Measurements on MoS2 (molybdenite, 299 K) yield a density of 4.998 g/cm³.

Measurements on HBO2 (cubic) yield a density of 2.487 g/cm³.

Measurements on Cs (298 K) yield a density of 1.91 g/cm³.

By experiment, one obtains for RuBr3 (P6322) a density of 5.42 g/cm³.

By experiment, one obtains for (NH4)2Mg(SO4)2(H2O)6 (P21/c, boussingaultite, artificial crystals) a density of 1.722 g/cm³.

By experiment, one obtains for Cu2MnSnS4 (tetragonal) a density of 4.38 g/cm³.

By experiment, one obtains for Li7Eu3Nb2O12 (I41/acd, tetragonal garnet-related, X-ray density) a density of 5.625 g/cm³.

Measurements on LiAlSi4O10 (P21/c, petalite, 298 K) yield a density of 2.385 g/cm³.

By experiment, one obtains for La2(SO4)3 (288 K) a density of 3.6 g/cm³.

Measurements on ZnO (Li-doped, high resistivity, 800 C annealed) yield a density of 5.665 g/cm³.

By experiment, one obtains for InSmS3 (Pbam, orthorhombic, directly measured density) a density of 5.08 g/cm³.

Measurements on AgCuSe (orthorhombic, phase coexisting with Cu2Se in Ag0.4Cu1.6Se crystal, 293 K) yield a density of 7.909 g/cm³.

Measurements on UB2 yield a density of 12.73 g/cm³.

Measurements on Na6Mg2(CrO4)(CO3)4 (artificial chromate analogue of tychite) yield a density of 2.506 g/cm³.

Measurements on VBr2 (298 K) yield a density of 4.52 g/cm³.

By experiment, one obtains for Na2SO4 (Fddd, thenardite, specific gravity) a density of 2.7 g/cm³.